Reported measurements

compound	thermal conductivity (measured) [W/(m K)]
Al2O3 (ceramic, 99.5% Al2O3, 373 K)	25.9